Measured properties

Researchers measured Fe (high purity iron, 273 to 373 K) and found that its linear thermal expansion coefficient is 12 10⁻⁶/K.
When ZnS (FLIR grade, 273 K) is measured, the linear thermal expansion coefficient is 6.6 10⁻⁶/K.